compound & method & melting point [°C] \\
\hline
CaWO4 & experiment & 1560 \\
TiC (nonstoichiometric compound) & experiment & 3150 \\
Pb4Bi2S7 (incongruent) & experiment & 831 \\
CdCl2 & experiment & 568 \\
SiO2 (tridymite) & experiment & 1700 \\
HF (solid) & experiment & -83 \\
Cr2O3 & experiment & 2350 \\
PrTl3 (Pm-3m, AuCu3 type) & experiment & 1060 \\
Cr2N (P63/mmc, Fe2N type) & experiment & 1660 \\
Na4GeS4 (incongruent) & experiment & 666 \\
GeH3Br & experiment & -32 \\
PbZrO3 (incongruent) & experiment & 1570 \\